- Ta (for O): heat of adsorption (measured) 166 kcal/mol